{"formula": "Au2P3 (298 K)", "source": "experimental", "standard entropy [J/(mol K)]": 151}
{"formula": "Ni5P2 (298 K)", "source": "experimental", "standard entropy [J/(mol K)]": 185}